Researchers measured Ni (Fm-3m, film, fcc, 5 nm electrodeposited film on GaAs(001)) and found that its saturation magnetisation is 0.486 T.
Researchers measured Fe (bulk sample) and found that its saturation magnetisation is 2.12 T.
Researchers measured Fe0.613Co0.387 (saturation induction Bs, approximate, 40 wt% Co) and found that its saturation magnetisation is 2.4 T.
Researchers measured Fe (saturation flux density, commercially pure iron) and found that its saturation magnetisation is 2.15 T.
When Eu1.0Tm2.0Fe5O12 (Ia-3d, film, garnet) is measured, the saturation magnetisation is 0.138 T.
Researchers measured Ni0.438Fe0.562 (nominal 45 wt% Ni) and found that its saturation magnetisation is 1.6 T.
Researchers measured Nd2Fe17N2.3 (298 K) and found that its saturation magnetisation is 1.69 T.
When Co85Nb12Zr3 (film, rf-sputtered film, 100 nm thick) is measured, the saturation magnetisation is 1.01 T.
Researchers measured NiFe2O4 (technical soft ferrite, saturation induction) and found that its saturation magnetisation is 0.27 T.
When YFeO3 (weak ferromagnetism of canted antiferromagnet) is measured, the saturation magnetisation is 0.01049 T.
Researchers measured LaFeO3 (weak ferromagnetism of canted antiferromagnet) and found that its saturation magnetisation is 0.008294 T.
When LaCo5 (298 K) is measured, the saturation magnetisation is 0.91 T.
When Y3Fe5O12 (garnet) is measured, the saturation magnetisation is 0.17 T.
Researchers measured BaSc0.6Fe11.4O19 (film, magnetoplumbite, 2.3 um thick) and found that its saturation magnetisation is 0.295 T.
Researchers measured Eu2ErGa0.7Fe4.3O12 (film, garnet, [111] oriented bubble film) and found that its saturation magnetisation is 0.0247 T.
Researchers measured Y2Co14B (4.2 K) and found that its saturation magnetisation is 1 T.
Researchers measured Fe16N2 (α'' tetragonal, bulk) and found that its saturation magnetisation is 2.3 T.
Researchers measured FePd0.8Pt0.2 (P4/mmm, film, L1_0, approximate, nearly constant across Fe(Pd,Pt) series, order degree about 0.8) and found that its saturation magnetisation is 1.508 T.
Researchers measured ZnFe2O4 (film, spinel, sputtered, annealed 300 C in air, nanocrystalline, cation-disordered, field in plane) and found that its saturation magnetisation is 0.276 T.
When Fe (0 K) is measured, the saturation magnetisation is 2.202 T.
When Y2CaFe4GeO12 (film, garnet, LPE film on (111) GGG) is measured, the saturation magnetisation is 0.0184 T.
When Fe5Co70Si15B10 (amorphous, saturation induction) is measured, the saturation magnetisation is 0.84 T.
Researchers measured Mn3Ga (Fm-3m, film, D0_3, sputtered film on V (001), 300 K) and found that its saturation magnetisation is 0.113 T.
Researchers measured Fe73P27 (film, electrodeposited film) and found that its saturation magnetisation is 1.4 T.